When P (white, 293 K) is measured, the heat capacity is 22.9 J/(mol K).

When WC (298 K) is measured, the heat capacity is 36 J/(mol K).

Researchers measured V2B3 (298 K) and found that its heat capacity is 83 J/(mol K).

When Bi is measured, the heat capacity is 26.97 J/(mol K).

Researchers measured Sn (technically pure, 298 K) and found that its heat capacity is 26.7 J/(mol K).

Researchers measured Be(OH)2 (β) and found that its heat capacity is 65.64 J/(mol K).

When K3Fe(CN)6 (299 K) is measured, the heat capacity is 320 J/(mol K).

Researchers measured W (298 K) and found that its heat capacity is 23.57 J/(mol K).

Researchers measured Zn (mean over range, 273 to 373 K) and found that its heat capacity is 25.71 J/(mol K).

Researchers measured UO3 (298 K) and found that its heat capacity is 81.7 J/(mol K).

When KCl (298 K) is measured, the heat capacity is 51.7 J/(mol K).

Researchers measured S (orthorhombic (octahedral), specific heat relative to water) and found that its heat capacity is 21.9 J/(mol K).

When P (red, 298.15 K) is measured, the heat capacity is 21.21 J/(mol K).

Researchers measured Rh (mean over temperature range, 283 to 370 K) and found that its heat capacity is 24.7 J/(mol K).

Researchers measured Ce (β, 298 K) and found that its heat capacity is 26.94 J/(mol K).

When NaAlSi2O6 (C2/c, jadeite, 298 K) is measured, the heat capacity is 160 J/(mol K).

When ZnSO4(H2O)1 (monoclinic, 298 K) is measured, the heat capacity is 145.1 J/(mol K).

Researchers measured SiO2 (quartz, 298 K) and found that its heat capacity is 44 J/(mol K).

Researchers measured CaAl2Si2O8 (anorthite, 298.15 K) and found that its heat capacity is 211.3 J/(mol K).

When As (crystalline, mean over temperature range, 294 to 341 K) is measured, the heat capacity is 26.2 J/(mol K).

When MgV2O6 (298 K) is measured, the heat capacity is 156.35 J/(mol K).

When Mg3Si2O5(OH)4 (chrysotile, 298.15 K) is measured, the heat capacity is 274.05 J/(mol K).

When Al2SiO5 (Pnnm, andalusite, 296.2 K) is measured, the heat capacity is 122.1 J/(mol K).

When Fe2O3 (hematite, 298 K) is measured, the heat capacity is 103.85 J/(mol K).

When S (298 K) is measured, the heat capacity is 23.6 J/(mol K).

Researchers measured Ge (Fd-3m, diamond, 298 K) and found that its heat capacity is 23.36 J/(mol K).

Researchers measured Sn (rolled, mean 0-100 C, 273 to 373 K) and found that its heat capacity is 28.5 J/(mol K).

Researchers measured (NH4)2SO4 (mascagnite, 298 K) and found that its heat capacity is 187.48 J/(mol K).

When NaOCN (cyanate) is measured, the heat capacity is 86.6 J/(mol K).

When Sr (298 K) is measured, the heat capacity is 26.8 J/(mol K).

When Y2O3 (300 K) is measured, the heat capacity is 104 J/(mol K).

Researchers measured AlI3 (from polynomial fit to data, 298 K) and found that its heat capacity is 98.916 J/(mol K).